Q: What unit cell has been measured for Sr2Al6O11 (orthorhombic)?
A: b = 4.88 Å, c = 8.42 Å.

Task: give the experimental result for CdMg(CO3)2 (hexagonal axes).
Answer: unit cell a = 4.777 Å, c = 15.641 Å

Task: give the experimental result for Gd2Fe7 (orthorhombic).
Answer: unit cell a = 5.71 Å, b = 6.78 Å, c = 7.15 Å

Task: give the experimental result for Fe3O4 (spinel, ambient conditions).
Answer: unit cell a = 8.398 Å

Q: What unit cell has been measured for (NH4)Ga1.95Fe1.05(PO4)3(H2O)2 (monoclinic)?
A: a = 13.448 Å, b = 10.213 Å, c = 8.897 Å.

Q: What unit cell has been measured for KBrO3 (R3m)?
A: a = 6.011 Å, c = 8.152 Å.

Task: give the experimental result for CaMg(CO3)2 (R-3, dolomite).
Answer: unit cell a = 4.842 Å, c = 15.95 Å

Q: What unit cell has been measured for Na2Pb5 (Pm-3m, L1_2)?
A: a = 4.87 Å.

Task: give the experimental result for ErAl3 (Pm-3m, Cu3Au type).
Answer: unit cell a = 4.216 Å

Q: What unit cell has been measured for Np (Im-3m, γ, high-temperature phase)?
A: a = 3.52 Å.

Q: What unit cell has been measured for La2Te3 (I-43d, Th3P4-defect structure)?
A: a = 9.619 Å.

Q: What unit cell has been measured for Ni50Mn37Sn13 (Fm-3m, L2_1 austenite)?
A: a = 5.973 Å.

Task: give the experimental result for Mn(BF4)2(H2O)6 (hexagonal).
Answer: unit cell a = 15.46 Å, c = 5.44 Å

Task: give the experimental result for Sn (Fd-3m, α (diamond cubic)).
Answer: unit cell a = 6.483 Å

Task: give the experimental result for MgCl2 (R-3m, chloromagnesite).
Answer: unit cell a = 3.636 Å, c = 17.666 Å

Q: What unit cell has been measured for ErBa2Cu3O7 (orthorhombic 123)?
A: a = 3.844 Å.

Q: What unit cell has been measured for MgH2 (γ, α-PbO2 type, metastable, formed at 80 kbar)?
A: a = 4.53 Å, b = 5.44 Å, c = 4.93 Å.

Q: What unit cell has been measured for Ca5(CrO4)3?
A: a = 6.742 Å, b = 16.078 Å, c = 10.345 Å.

Task: give the experimental result for Ba(Mg0.5U0.5)O3 ((NH4)3FeF6 type).
Answer: unit cell a = 8.381 Å

Task: give the experimental result for RuO2 (P42/mnm, rutile).
Answer: unit cell a = 4.51 Å, c = 3.11 Å

Q: What unit cell has been measured for Co(OH)Cl (R-3m, C19 type)?
A: a = 3.33 Å.

Q: What unit cell has been measured for EuS2?
A: a = 7.86 Å, c = 8.03 Å.

Task: give the experimental result for Al2Th (P6/mmm, powder, AlB2 type).
Answer: unit cell a = 4.393 Å, c = 4.164 Å

Task: give the experimental result for Cs2MgGe3Se8 (orthorhombic).
Answer: unit cell a = 7.663 Å, b = 12.724 Å, c = 17.772 Å